Experimental results

[measured] CdS0.6Te0.4 (film, direct allowed transition, Tauc plot): optical gap = 1.5 eV
[measured] BaTiO3 (perovskite): optical gap = 3.4 eV